Laboratory data

By experiment, one obtains for Al2O3 (ceramic, commercial armor ceramic) a density of 3.96 g/cm³.
Measurements on Hg2F2 (I4/mmm) yield a density of 8.73 g/cm³.
By experiment, one obtains for Fe80B20 (amorphous, 298 K) a density of 7.4 g/cm³.
Measurements on MgFe2O4 (spinel) yield a density of 4.55 g/cm³.
Measurements on Fe2B (tetragonal) yield a density of 7.38 g/cm³.
Measurements on LiAlSi2O6 (spodumene, pink variety kunzite) yield a density of 3.18 g/cm³.
Measurements on MnCO3 (R-3c, rhodochrosite, 299 K) yield a density of 3.6992 g/cm³.
By experiment, one obtains for Al2O3 (abrasive grain) a density of 3.92 g/cm³.